The band gap is 0 eV for AsOsZr, 0 eV for NdOs4As12, 0 eV for LaOs2, 0.9 eV for OsAs2, 0 eV for YOs4P12, 0 eV for SrOs4Sb12, 0 eV for OsW2, 0 eV for OsV3, 0.65 eV for palladium diphosphide (PdP2) and 6.8 eV for NH4H2PO4.